compound	density (measured) [g/cm³]
Na2LiFeSi6O15 (Cmce, emeleusite, calculated from X-ray cell)	2.8
Hg2GeSe4 (tetragonal, low-temperature modification, calculated from X-ray cell)	7.2
CaB6 (cubic)	2.5
LiIn2Ba3N0.83 (cubic, calculated from X-ray cell)	5.3
Pb0.92La0.08(Zr0.65Ti0.35)0.98O3	7.8
Ni3S4 (Fd-3m, polydymite, calculated from X-ray cell)	4.8
PbS (Fm-3m, galena, from specific gravity)	7.5
NiSi2 (cubic, 298 K)	4.8
Ag6.5Sb6.5Ge37Te50 (R3m, rhombohedral, 300 K)	6.5
Sn (white, 293 K)	7.3
Cu2.46Ba6In0.54Sn4S16 (cubic, calculated from X-ray cell)	4.4
Nb6Ni6P9 (P63/m, hexagonal, directly measured density)	6.6
TbB66 (cubic, theoretical density from lattice)	2.7
UO2(OH)2 (Pbca, powder, α, X-ray density)	6.7
Co (coarsely rounded value)	9
BP (diamond-like)	3
MgH2 (tetragonal, 298 K)	1.4
Ba2Mg2Fe12O22 (Y-type hexagonal ferrite)	5.1
Be2C (cubic)	2.4
Pb5S2I6 (monoclinic, calculated from X-ray cell)	6.8
SnO2 (P42/mnm, cassiterite, from specific gravity of mineral)	7
Fe2O3 (hematite (α))	5.3
NaAlSi5O12(H2O)3 (Cmcm, mordenite)	2.1
MoCl2 (298 K)	3.7
Sr (293 K)	2.6
InAsO4(H2O)2 (yanomamite, given as specific gravity)	3.9
Be2SiO4 (phenakite, specific gravity, natural gem)	3
U0.8Pu0.2O2 (theoretical (full) density)	11
InAs (4 K)	5.7
Al4C3 (hexagonal)	3
Np (γ, cubic, phase stable above 850 K)	18
BaHPO4 (293 K)	4.2